Measured properties

Researchers measured H2Si2O5 (P2/c, monoclinic, P2/c) and found that its density is 2060 kg/m³. Researchers measured Y3Al5O12 (garnet, 298 K) and found that its density is 4560 kg/m³. When VF2 (tetragonal) is measured, the density is 3960 kg/m³. Researchers measured SrRuO3 (Pnma, orthorhombic perovskite) and found that its density is 6518 kg/m³. When Pr2O3 is measured, the density is 7077 kg/m³. When Fe3Al2(SiO4)3 (almandine) is measured, the density is 4318 kg/m³. Researchers measured Lu (polycrystal, 100 K) and found that its density is 9840 kg/m³. Researchers measured NiO (theoretical or single-crystal density, 298 K) and found that its density is 6810 kg/m³.